Laboratory data

## GaAs (2e+17 carriers per cm³, n-type, with Au)
Measured results
Schottky barrier for electrons: 0.93 eV